La0.5Sr0.5FeO3 (perovskite, high-spin Fe3+ site, for Fe, 4.2 K) was studied experimentally, and its hyperfine field equals 505 kOe.
Mn5Ge3 (P63/mcm, D8_8, 6g site, for Mn, 4.2 K) was studied experimentally, and its hyperfine field equals 399 kOe.
GdIr2 (for Ir, 4.2 K) was studied experimentally, and its hyperfine field equals 238 kOe.
Fe40Ni39SnB20 (amorphous, most probable field of distribution, for Sn, 77 K) was studied experimentally, and its hyperfine field equals 38 kOe.
As measured, Y2FeNbO7 (powder, distorted pyrochlore, magnetic sextet, minority of three Fe sites, for Fe, 298 K) is found to have a hyperfine field of 480 kOe.
As measured, Fe2O3 (γ (spinel), tetrahedral A site, for Fe, 298 K) is found to have a hyperfine field of 488 kOe.
As measured, Fe0.918C0.082 (martensite, Fe with first-neighbour C, virgin martensite, for Fe, 80 K) is found to have a hyperfine field of 280 kOe.
As measured, Pd2MnSb0.9Sn0.1 (average field at the Z site, for Sn, 100 K) is found to have a hyperfine field of 37 kOe.
ErAl2 (extrapolated to 0 K, for Er, 0 K) was studied experimentally, and its hyperfine field equals 7700 kOe.
As measured, Fe2.9Sn0.1O4 (powder, Sn4+ on B site, for Sn, 300 K) is found to have a hyperfine field of 197 kOe.
Pr2Fe17N2.6 (weighted average over sites, for Fe, 85 K) was studied experimentally, and its hyperfine field equals 332 kOe.
Fe2.8Sn0.2O4 (powder, Sn4+ on B site, for Sn, 80 K) was studied experimentally, and its hyperfine field equals 232 kOe.